Values from experiment

[experimental] Nd2(SO4)3(H2O)8 (powder, Curie-Weiss fit above about 70 K, for Nd): effective paramagnetic moment = 3.62 μB
[experimental] YbIr2Zn20 (Fd-3m, CeCr2Al20 type, approximate, high-temperature, for Yb): effective paramagnetic moment = 4.5 μB
[experimental] Pt0.9995Mn0.0005 (dilute spin glass alloy, Curie-Weiss fit above freezing temperature, for Mn): effective paramagnetic moment = 6.44 μB
[experimental] CoAl2O4 (Fd-3m, spinel, quenched from 1473 K, for Co): effective paramagnetic moment = 4.82 μB
[experimental] Pt0.995Mn0.005 (dilute Mn in Pt, fitted above spin-glass freezing, up to 4.2 K, for Mn): effective paramagnetic moment = 6 μB
[experimental] CeFe2Al9.8Si0.2 (Cmcm, polycrystal, YbFe2Al10 type, modified Curie-Weiss fit above 100 K, for Ce): effective paramagnetic moment = 2.2 μB
[experimental] (Au0.95Pd0.05)2Mn (polycrystal, for Mn): effective paramagnetic moment = 4.2 μB
[experimental] VF2 (P42/mnm, rutile, for V, 300 K): effective paramagnetic moment = 3.36 μB
[experimental] RbFeCl3 (fit above 80 K, for Fe): effective paramagnetic moment = 5.52 μB
[experimental] RbVF4(H2O)2 (approximate value common to the series, for V, 298 K): effective paramagnetic moment = 2.8 μB
[experimental] Nd (α, for Nd): effective paramagnetic moment = 3.3 μB
[experimental] Tm (metal, for Tm): effective paramagnetic moment = 7.6 μB
[experimental] MnSO4 (for Mn): effective paramagnetic moment = 5.87 μB
[experimental] TmNi2Si2 (for Tm): effective paramagnetic moment = 7.64 μB
[experimental] K3TiF6 (for Ti): effective paramagnetic moment = 1.7 μB
[experimental] CuSO4 (for Cu): effective paramagnetic moment = 2 μB
[experimental] SmIr4B4 (P42/n, NdCo4B4 type, for Sm, 298 K): effective paramagnetic moment = 1.75 μB
[experimental] Cs3NiO5 (for Ni): effective paramagnetic moment = 2.9 μB
[experimental] YNi3 (for Ni): effective paramagnetic moment = 0.7 μB
[experimental] PuRh3 (Pm-3m, AuCu3 type, for Pu): effective paramagnetic moment = 1 μB
[experimental] K3Cr(NCS)6 (for Cr, 295 K): effective paramagnetic moment = 3.79 μB
[experimental] EuCl2 (for Eu, 300 K): effective paramagnetic moment = 7.91 μB
[experimental] Mn2Si (for Mn, 170 to 500 K): effective paramagnetic moment = 3.9 μB
[experimental] PrIr4B4 (P42/n, NdCo4B4 type, for Pr): effective paramagnetic moment = 3.7 μB